Experiment gives MgCl2(H2O)6 (C2/m, at 589 nm, bischofite, middle principal value) a refractive index of 1.5.
Experiment gives KAlSiO4 (at 589 nm, kalsilite, in the basal plane) a refractive index of 1.5.
Experiment gives TiO2 (at 589 nm, along c) a refractive index of 2.9.
Experiments find that Zn3(PO4)2(H2O)4 (at 589 nm, β-hopeite, least principal value) has a refractive index of 1.6.
Experiments find that PbCrO4 (at 671 nm, crocoite, least principal value) has a refractive index of 2.3.
Experiments find that Sb2O3 (at 589 nm, orthorhombic, least principal value) has a refractive index of 2.2.
Experiments find that BaMg(CO3)2 (R32, at 589 nm, norsethite, natural, in the basal plane) has a refractive index of 1.7.
Experiment gives GaAs (F-43m, zincblende, at photon energy near the band gap) a refractive index of 3.6.
Experiments find that Be3Al2Si6O18 (at 589 nm, beryl, approximate average for gem material) has a refractive index of 1.6.
Experiments find that Mn(OH)2 (at 589 nm, trigonal, along c, 298 K) has a refractive index of 1.7.
Experiment gives NaCaAlF6(H2O) (at 589 nm, thomsenolite, least principal value) a refractive index of 1.4.
Experiment gives CaU6O19(H2O)11 (at 589 nm, becquerelite, greatest principal value) a refractive index of 1.8.
Experiment gives Al2O3 (amorphous, film, sol-gel coating) a refractive index of 1.6.
Experiments find that NH4ClO4 (at 656 nm, orthorhombic, least principal value) has a refractive index of 1.5.
Experiment gives TiO2 (P42/mnm, at 660 nm, rutile, along c) a refractive index of 2.9.
Experiment gives NbSi2 (P6222, at 400 nm, C40, in the basal plane) a refractive index of 3.
Experiment gives Ca2H2Si2O7(H2O) (at 589 nm, suolunite, greatest principal value) a refractive index of 1.6.
Experiments find that Li(N2H5)BeF4 (at 644 nm, along b, 298 K) has a refractive index of 1.4.
Experiment gives NH4Co(NH3)2(NO2)4 (at 589 nm) a refractive index of 1.7.
Experiments find that KBr (film, at 25000 nm) has a refractive index of 1.5.
Experiments find that MgFe4(SO4)6(OH)2(H2O)20 (P-1, at 589 nm, magnesiocopiapite, middle principal value) has a refractive index of 1.5.
Experiment gives K2Al12O19 (at 589 nm, β-alumina, along c) a refractive index of 1.7.
Experiment gives ZnAl2O4 (at 589 nm, gahnite) a refractive index of 1.8.
Experiment gives SiO2 (P3221, at 589 nm, low (α) quartz, mean over directions) a refractive index of 1.6.
Experiments find that ZnGeP2 (at 3000 nm, in the basal plane) has a refractive index of 3.1.
Experiment gives (NH4)2HPO4 (at 589 nm, least principal value) a refractive index of 1.5.
Experiments find that LaBr3 (Ce-doped) has a refractive index of 2.
Experiments find that SiO2 (at 331126 nm, quartz, in the basal plane, 298 K) has a refractive index of 2.1.
Experiments find that NaH2PO4(H2O)1 (at 671 nm, greatest principal value) has a refractive index of 1.5.
Experiments find that KI (at 270 nm) has a refractive index of 1.9.
Experiments find that Na2H2P2O6(H2O)6 (at 589 nm, least principal value) has a refractive index of 1.5.
Experiment gives I (at 1800 nm, middle principal value) a refractive index of 3.3.